Experimental results

| composition | refractive index, experimental |
|---|---|
| NaAlAsO4F (durangite, natural mineral) | 1.7 |
| BaF2 (298 K) | 1.5 |
| LiYF4 (Nd-doped, in the basal plane) | 1.5 |
| NH4H2AsO4 (along c) | 1.5 |
| InAs (2e+16 carriers per cm³, at 5000 nm, n-type) | 3.5 |
| Na2Al2Si3O10(H2O)2 (Fdd2, at 589 nm, natrolite, middle principal value) | 1.5 |
| CaZrAl9O15(BO3) (at 589 nm, painite, least principal value) | 1.8 |
| C (Fd-3m, at 10000 nm, diamond) | 2.4 |
| Ca5(PO4)3F (P63/m, at 589 nm, fluorapatite, in the basal plane) | 1.6 |
| BaTiO3 (at 633 nm, in the basal plane) | 2.4 |
| ZrSiO4 (I41/amd, at 589 nm, zircon, least principal value) | 1.9 |
| Al(OH)3 (at 589 nm, gibbsite) | 1.6 |
| Pb3O4 (at 589 nm, minium, single listed value) | 2.4 |
| PbSO4 (Pnma, at 686.7 nm, anglesite, greatest principal value, 293 K) | 1.9 |
| In2O3 (film, at 550 nm) | 2 |
| Na2WO4(H2O)2 (orthorhombic, single index listed) | 1.6 |
| ZnS (P63mc, at 671 nm, wurtzite, artificial crystals, along c) | 2.4 |
| GaAs (optical region) | 3.3 |
| InAs (at 3500 nm) | 3.5 |
| KB5O8(H2O)4 (at 650 nm, middle principal value) | 1.4 |
| AlAs (infrared, 300 K) | 2.9 |
| Ca(N3)2(N2H4)2 (at 589 nm, greatest principal value) | 1.7 |
| LiNb0.08Ta0.92O3 (at 1060 nm, in the basal plane, 293 K) | 2.1 |
| K2Mg(SO4)2(H2O)6 (at 589 nm, picromerite) | 1.5 |